Experiment gives ZnS (hexagonal 6 mm, 298 K) a piezoelectric coefficient d31 of -1.1 pC/N. Experiments find that PbZr0.384Ti0.416Zn0.0417Mn0.025Nb0.1333O3 (ceramic, magnitude only, sign not given; poled ceramic) has a piezoelectric coefficient d31 of 130 pC/N.